Laboratory data

[measured] NiO (film, Al-doped, 5.3 at.% Al, sputtered, annealed 400 C): unit cell = a = 4.17 Å
[measured] Na2Ca2(CO3)3 (shortite, 298 K): unit cell = a = 4.961 Å, b = 11.03 Å, c = 7.12 Å
[measured] Sm4O4Se3 (powder, orthorhombic): unit cell = a = 8.36 Å, b = 12.62 Å, c = 3.93 Å
[measured] CdF2 (Fm-3m, powder, CaF2 type, 303 K): unit cell = a = 5.398 Å
[measured] CuCo2S4 (Fd-3m, spinel): unit cell = a = 9.464 Å
[measured] Bi1.3Sb0.7Ni9S8 (P4/mmm, hauchecornite, natural mineral): unit cell = a = 7.3 Å, c = 5.402 Å
[measured] Na3In2(PO4)3 (monoclinic): unit cell = a = 12.45 Å, b = 12.786 Å, c = 6.592 Å
[measured] YBa2Cu3O6.2F0.54 (powder, orthorhombic): unit cell = a = 3.827 Å, b = 3.884 Å, c = 11.673 Å
[measured] Fe2(PO4)O (I41/amd, β): unit cell = a = 5.336 Å, c = 12.457 Å
[measured] Cu2MnSn (Fm-3m, L21 (Cu2AlMn type), high-temperature form): unit cell = a = 6.161 Å
[measured] Cu2GeTe3 (298 K): unit cell = a = 5.958 Å, c = 5.935 Å
[measured] CuGaSe2 (I-42d, chalcopyrite, 298 K): unit cell = a = 5.614 Å, c = 11.03 Å